Laboratory data

According to lab measurements, CuCo2S4 (carrollite, white light (3050 K source), relative to pyrite 54.5%, 298 K) has a reflectance of 44 %. In the laboratory, Cu9S8 (at 640 nm, yarrowite, R1, lower-reflectance polarisation) shows a reflectance of 4.33 %.